{"formula": "K (mean of literature values)", "source": "measured", "work function [eV]": 2.15}
{"formula": "Ni ((111) face)", "source": "measured", "work function [eV]": 5.4}
{"formula": "Bi", "source": "measured", "work function [eV]": 4.44}
{"formula": "CuSbS2 (surface cleaned in vacuo, no thermal treatment, Sb- and S-rich surface)", "source": "measured", "work function [eV]": 4.82}